Task: give the experimental result for NH4FeF4 (orthorhombic, 298 K).
Answer: unit cell a = 7.58 Å, b = 7.58 Å, c = 6.36 Å

Q: What unit cell has been measured for CsCaF3 (Pm-3m, cubic perovskite)?
A: a = 4.522 Å.

Task: give the experimental result for LuGaZn7O10 (R-3m, (1,7)-type).
Answer: unit cell a = 3.307 Å, c = 72.01 Å

Task: give the experimental result for NaK2GaAs2.
Answer: unit cell a = 6.733 Å, b = 14.809 Å, c = 6.574 Å